## CuCr2O7(H2O)2 (triclinic crystals)
Experimental results
density: 2.3 g/cm³

## Cu (near STP)
Experimental results
density: 9 g/cm³

## MnSiO3 (rhodonite, natural mineral, specific gravity)
Experimental results
density: 3.6 g/cm³

## UBe13 (cubic)
Experimental results
density: 4.4 g/cm³

## Ni (Fm-3m, fcc, 298 K)
Experimental results
density: 8.9 g/cm³

## As (yellow, 293 K)
Experimental results
density: 2 g/cm³

## TlInSe2 (tetragonal, 293 K)
Experimental results
density: 7.2 g/cm³

## Cu2FeGeS4 (tetragonal, experimental density)
Experimental results
density: 4.2 g/cm³

## BeO (ceramic, dense ceramic)
Experimental results
density: 3 g/cm³

## KAlSiO4 (kaliophilite)
Experimental results
density: 2.5 g/cm³

## Ca3Al2(SiO4)3 (Ia-3d, grossular, specific gravity)
Experimental results
density: 3.6 g/cm³

## CrBr3 (R-3)
Experimental results
density: 4.6 g/cm³